In the laboratory, Be3Al2Si6O18 (P6/mcc, beryl, 298 K) shows an elastic constant C12 of 128.9 GPa.
According to lab measurements, H2O (hexagonal ice, 257 K) has an elastic constant C12 of 6.5 GPa.
In the laboratory, TiB2 (P6/mmm, hexagonal) shows an elastic constant C12 of 48 GPa.
In the laboratory, Ag (fcc) shows an elastic constant C12 of 90 GPa.
In the laboratory, SiC (6H) shows an elastic constant C12 of 111 GPa.
According to lab measurements, Au has an elastic constant C12 of 166 GPa.
In the laboratory, Pb (298 K) shows an elastic constant C12 of 40.3 GPa.
According to lab measurements, SiO2 (quartz) has an elastic constant C12 of 6.96 GPa.